Experimental results

SiC (ceramic, commercial armor ceramic, density 3.15 g/cm3) by measurement -> Young's modulus 410 GPa
SiC (whisker) by measurement -> Young's modulus 400 GPa
Al4Cu9 by measurement -> Young's modulus 150 GPa
Al2O3 (ceramic, high-density alumina) by measurement -> Young's modulus 380 GPa
NaCl (Fm-3m, rock salt) by measurement -> Young's modulus 44.1 GPa
Ge (Fd-3m, diamond, along [111], 298 K) by measurement -> Young's modulus 154 GPa
Ni (polycrystal) by measurement -> Young's modulus 220.63 GPa
Fe82B18 (amorphous, in 100 Oe field, stress relieved at 620 K, 400 K) by measurement -> Young's modulus 150 GPa
BeO (ceramic, ceramic of 2.80 g/cm3) by measurement -> Young's modulus 350 GPa
Fe (Im-3m, α, bcc, whisker, along its axis) by measurement -> Young's modulus 196 GPa
Cu (polycrystal, electroplated, 311 K) by measurement -> Young's modulus 120.5 GPa
Cr (whisker, along its axis) by measurement -> Young's modulus 245 GPa
C (diamond, nanoindenter tip) by measurement -> Young's modulus 1200 GPa
BeO (ceramic, sintered, 5% porosity) by measurement -> Young's modulus 310 GPa
Al2O3 (ceramic, 99.9 wt% pure, 298 K) by measurement -> Young's modulus 386 GPa
(ZrO2)0.88(Y2O3)0.12 (Fm-3m, cubic, typical composition, 12% yttria) by measurement -> Young's modulus 232 GPa
Al2O3 (R-3c, polycrystal, α, slurry-spun continuous fiber, >99% alumina) by measurement -> Young's modulus 390 GPa
Si ((111) face, from indentation, along [111]) by measurement -> Young's modulus 190 GPa
Fe (polycrystal, 298 K) by measurement -> Young's modulus 212.8 GPa
Al2O3 (ceramic, 99.9% pure, 298 K) by measurement -> Young's modulus 386 GPa
LiH (polycrystal, 7Li isotope, 298 K) by measurement -> Young's modulus 77.6 GPa
MoSi2 (ceramic, sintered, 0-10% porosity) by measurement -> Young's modulus 410 GPa
C (graphite, filament, along its length) by measurement -> Young's modulus 750 GPa
Pd77.5Cu6Si16.5 (amorphous, 298 K) by measurement -> Young's modulus 82.5 GPa